Measurements on EuRh6B4 (hexagonal) yield a Curie temperature of 19 K. Measurements on Gd2IC yield a Curie temperature of 182 K. By experiment, one obtains for Ba2FeUO6 (Fm-3m) a Curie temperature of 120 K. By experiment, one obtains for Eu1.003O (Eu-rich, metal-insulator type, approximate composition) a Curie temperature of 69 K. By experiment, one obtains for Gd0.22Y0.78N (film) a Curie temperature of 12 K. Measurements on Ho0.84Th0.16 (P63/mmc, hcp, from helix to planar ferromagnet) yield a Curie temperature of 53 K. Measurements on Zn0.975Co0.025O (film, PLD film on sapphire) yield a Curie temperature of 300 K. Measurements on Ho (from antiferromagnetic phase) yield a Curie temperature of 20 K.